Reported measurements

Na0.7WO3 (cubic, Hill average of single-crystal elastic constants, 436 K) | measured | longitudinal speed of sound 6.3 km/s
PbNb2O6 (piezoelectric transducer material, density 5.9 g/cm3) | measured | longitudinal speed of sound 2.7 km/s
NaCl (Fm-3m, halite) | measured | longitudinal speed of sound 4.5 km/s
Ag (0.99 fine) | measured | longitudinal speed of sound 3.6 km/s
KAlSi3O8 (orthoclase, 298 K) | measured | longitudinal speed of sound 5.9 km/s
GeO2 (P42/mnm, polycrystal, rutile) | measured | longitudinal speed of sound 7.9 km/s
Rh (298 K) | measured | longitudinal speed of sound 6.2 km/s
Er | measured | longitudinal speed of sound 3.1 km/s
Ni (quasi-isotropic, 298 K) | measured | longitudinal speed of sound 5.7 km/s
Fe3O4 (magnetite) | measured | longitudinal speed of sound 7.4 km/s
CdS | measured | longitudinal speed of sound 4.5 km/s
Mg2SiO4 (forsterite, along [100]) | measured | longitudinal speed of sound 10 km/s
Ge (along [100], 293 K) | measured | longitudinal speed of sound 4.9 km/s
CaAl2Si2O8 (anorthite, along [101]) | measured | longitudinal speed of sound 6 km/s
Mn3Al2Si3O12 (Ia-3d, spessartine garnet, along [001]) | measured | longitudinal speed of sound 8.6 km/s
RbBr (298 K) | measured | longitudinal speed of sound 2.6 km/s
Be (polycrystal, 300 K) | measured | longitudinal speed of sound 13 km/s
Be (hexagonal, along [100], 293 K) | measured | longitudinal speed of sound 12 km/s
FeS2 (Pa-3, pyrite, along [001]) | measured | longitudinal speed of sound 8.4 km/s
TiO2 (P42/mnm, rutile) | measured | longitudinal speed of sound 9.2 km/s
AgCl (Fm-3m, rock salt, Hill average of single-crystal elastic constants, 295 K) | measured | longitudinal speed of sound 3.1 km/s
BeO (P63mc, wurtzite, Hill average from single-crystal constants, 298 K) | measured | longitudinal speed of sound 12 km/s
HIO3 (α, along c) | measured | longitudinal speed of sound 2.4 km/s
Pu (P21/m, alpha, 298 K) | measured | longitudinal speed of sound 2.3 km/s
Mg1.84Fe0.16SiO4 (olivine, along [100]) | measured | longitudinal speed of sound 9.9 km/s
LiF (along [111], 293 K) | measured | longitudinal speed of sound 7.6 km/s
C (cubic) | measured | longitudinal speed of sound 18 km/s
Zn (hexagonal, along [100], 293 K) | measured | longitudinal speed of sound 4.7 km/s
Er0.95Ho0.05Rh4B4 (low temperature, 15 MHz longitudinal wave) | measured | longitudinal speed of sound 6 km/s
Cu2GeSe3 (polycrystal, high-temperature cubic) | measured | longitudinal speed of sound 4 km/s
MnF2 (P42/mnm, rutile, Hill average of single-crystal constants, 293 K) | measured | longitudinal speed of sound 5.7 km/s
NaCl (along [110], 298 K) | measured | longitudinal speed of sound 4.7 km/s